Experimental results

| composition | Schottky defect formation energy [kJ/mol], experimental |
|---|---|
| PbCl2 | 150 |
| KCl (Fm-3m, sodium chloride structure) | 244.5 |